Laboratory data

## Si (Fd-3m, diamond cubic, for Si)
Measured results
activation energy of diffusion: 115.8 kcal/mol

## Ti (Im-3m, β, 1 atm N2, for N, 1173 to 1873 K)
Measured results
activation energy of diffusion: 33.8 kcal/mol

## CoO (Fm-3m, rock salt, in 0.21 atm O2, for O, 1448 to 1833 K)
Measured results
activation energy of diffusion: 95 kcal/mol

## SiO2 (β-quartz, constant water content, for H)
Measured results
activation energy of diffusion: 42.3 kcal/mol

## LiAl11O17 (P63/mmc, beta alumina, for Li, 473 to 673 K)
Measured results
activation energy of diffusion: 8.71 kcal/mol

## W (0.04% Fe, for Fe, 2200 to 2800 K)
Measured results
activation energy of diffusion: 140 kcal/mol

## Cu (for Fe, 989 to 1329 K)
Measured results
activation energy of diffusion: 50.95 kcal/mol

## Ti (Im-3m, bcc, iodide Ti, purity >99.9%, Fe-55 tracer, for Fe, 1183 to 1468 K)
Measured results
activation energy of diffusion: 31.6 kcal/mol

## Ni0.9Au0.1 (for Ni, 1272 to 1330 K)
Measured results
activation energy of diffusion: 51 kcal/mol

## Ar (solid, for Ar)
Measured results
activation energy of diffusion: 4.15 kcal/mol

## U0.902Zr0.098 (for U, 1073 to 1313 K)
Measured results
activation energy of diffusion: 22 kcal/mol

## W (about 0.1 wt% C, for C, 2073 to 3073 K)
Measured results
activation energy of diffusion: 40.4 kcal/mol

## Pb0.999Ag0.001 (for Pb)
Measured results
activation energy of diffusion: 28 kcal/mol

## Ti0.811Nb0.189 (intrinsic diffusion coefficient, for Nb)
Measured results
activation energy of diffusion: 42.3 kcal/mol

## Cr0.2Ni0.8 (polycrystal, for Ni, 1313 to 1548 K)
Measured results
activation energy of diffusion: 68.5 kcal/mol

## Ni0.9924Nb0.0076 (for Ni, 1303 to 1503 K)
Measured results
activation energy of diffusion: 60.8 kcal/mol

## V (for O)
Measured results
activation energy of diffusion: 29.3 kcal/mol

## Ca5(PO4)3F (apatite, fit to two combined datasets, for Pb, 873 to 1523 K)
Measured results
activation energy of diffusion: 54.6 kcal/mol

## MgO (for Co, 1273 to 2073 K)
Measured results
activation energy of diffusion: 49.4 kcal/mol

## V (self-diffusion, for V)
Measured results
activation energy of diffusion: 86.4 kcal/mol

## Al (for Cr, 773 to 923 K)
Measured results
activation energy of diffusion: 61 kcal/mol

## Au (polycrystal, for Cu, 973 to 1179 K)
Measured results
activation energy of diffusion: 40.65 kcal/mol

## Al (for Zn)
Measured results
activation energy of diffusion: 28 kcal/mol

## Cu (bulk self-diffusion, for Cu)
Measured results
activation energy of diffusion: 47.1 kcal/mol